compound, source, defect level below the conduction band [eV]
"GaAs (donor, for Te)", lab-measured, 0.006
"Si (single acceptor, probably H at anti-bonding site of C, for carbon-hydrogen complex)", lab-measured, 0.5
"GaAs (deep electron trap, n-type LEC crystal, thermal activation energy, for EL2 defect (As antisite related))", lab-measured, 0.79
"GaAs (E5, irradiation-induced, for As vacancy-As interstitial pair)", lab-measured, 0.96
"GaAs (acceptor, approximate, for Cr)", lab-measured, 0.84
"Si (double donor, S+ to S2+, substitutional, for S)", lab-measured, 0.59
"Si (donor, probably interstitial, for Re)", lab-measured, 0.35
"Ge (second acceptor level (2-/-) of E centre, enthalpy of ionisation, corrected for capture barrier, for Bi-vacancy pair)", lab-measured, 0.27
"Ge (double donor, first level, for Te)", lab-measured, 0.1
"ZnO (P63mc, wurtzite, donor, approximate, for Zn interstitial)", lab-measured, 0.2
Ge (for Ag), lab-measured, 0.1
"Lu2SiO5 (3+ ground state, optical photoionization threshold, approximate, for Ce)", lab-measured, 3.8
"Si (ion-implanted, for Ta)", lab-measured, 0.43
"Si (donor, photo-ionization continuum onset, approximate, for P, 20 K)", lab-measured, 0.045
"Ge (acceptor, upper level, for Ni)", lab-measured, 0.3
"Si (S0 level (neutral sulfur), donor, thermal emission activation energy, for S)", lab-measured, 0.3